Laboratory data

formula, source, refractive index
"Al2O3 (mid-visible, 500-550 nm, bulk)", experimental, 1.8
"Ca4.981Fe0.930Mn0.123Si5.985O18 (at 589 nm, ferrobustamite, least principal value)", experimental, 1.6
"Ge (film, infrared, film index above bulk)", experimental, 4.2
"PbCl2 (Pnma, at 671 nm, cotunnite, least principal value)", experimental, 2.2
"Ca5Si6O17(H2O)5 (at 589 nm, tobermorite, least principal value)", experimental, 1.6
"GeS (zero-frequency limit, electronic part only, 298 K)", experimental, 3.5
"Sb2S3 (Pnma, at 760 nm, stibnite, middle principal value)", experimental, 4
"HgS (at 10000 nm, α, in the basal plane, 298 K)", experimental, 2.6
"SiO2 (film, CVD from Si(OC2H5)4 at 700 C)", experimental, 1.5
"ZnTe (F-43m, at 5100 nm, zincblende)", experimental, 2.7
"Si (mid-IR window material, rounded value)", experimental, 3.5
"C0.75H0.25 (amorphous, film, a-C:H, rf-PECVD)", experimental, 2.1